Experimental results

formula	melting point (lab-measured) [K]
SrWO4	1840
CoS	1460
Rb (Im-3m, bcc)	312
Gd2O3	2670
Dy(NO3)3(H2O)5 (incongruent)	363
ZrC	3600
Cu0.911Ge0.089 (α(Cu) solid solution, liquidus temperature)	1290
MgAl2O4 (cubic, approximate)	2410
TiBr4 (cubic)	311
BeO	2780
V (Im-3m, bcc)	2180
WF6 (I)	276